Values from experiment

[experimental] SiO2 (at 755 nm, quartz): refractive index = 1.543
[experimental] CaMg0.97Fe0.03(CO3)2 (R-3, at 589 nm, dolomite, in the basal plane): refractive index = 1.683
[experimental] TaSi2 (P6222, at 193.7 nm, C40, along c): refractive index = 0.789
[experimental] Ca3Fe2(SiO4)3 (at 589 nm, andradite (demantoid)): refractive index = 1.89
[experimental] ZnSe (film, sputtered film, visible range): refractive index = 2.6
[experimental] Gd3Sc2Ga3O12 (at 1060 nm, garnet, Nd-doped, 2e20 cm-3): refractive index = 1.943
[experimental] ZnO (P63mc, wurtzite, one of two principal indices, 300 K): refractive index = 2.029
[experimental] Sr10(PO4)6CO3 (at 589 nm, along c): refractive index = 1.638
[experimental] Ga (at 488 nm, labelled ordinary ray): refractive index = 1.15
[experimental] PbTe (film, mid-infrared coating material): refractive index = 5.7
[experimental] Te (at 590 nm, A8, along c): refractive index = 3.07
[experimental] K2ThF6 (at 589 nm, middle principal value): refractive index = 1.488
[experimental] SiO2 (amorphous, film, at 633 nm, ion-beam sputtered, as deposited, 650.7 nm thick, lowest of nine deposition conditions): refractive index = 1.466
[experimental] Y2O3 (film, at 1550 nm): refractive index = 1.795
[experimental] AlCl3(H2O)6 (at 589 nm, trigonal, in the basal plane): refractive index = 1.56
[experimental] KAlSi3O8 (at 589 nm, microcline, middle principal value): refractive index = 1.523